| composition | monoclinic angle β [°], measured |
|---|---|
| Na5Fe3F14 (α, 298 K) | 90 |
| MnDy4S7 (monoclinic, Y5S7 type) | 105.55 |
| Li2In2SiSe6 (monoclinic) | 109.7 |
| Ni53Mn12.5Fe12.5Ga22 (14M (7R) monoclinic martensite, 300 K) | 93.36 |